Reported measurements

SF6 (I, triple point, 1700 mm Hg) | measured | melting point 222.5 K
Cu2SnTe3 (melting or peritectic decomposition) | measured | melting point 684 K
H2O (ice, melting or triple point) | measured | melting point 273.1 K
AgInSe2 (I-42d, chalcopyrite) | measured | melting point 1055 K
ZnO (wurtzite) | measured | melting point 2248 K
TlPbI3 (orthorhombic) | measured | melting point 619 K
Al2TiO5 (α, orthorhombic) | measured | melting point 2135 K
Rb2SiO3 | measured | melting point 1143 K